Reported measurements

composition, source, vacancy formation energy [eV]
"CrMnFeCoNi (fcc, mean over sites, Arrhenius plot of trapping rate)", measured, 1.72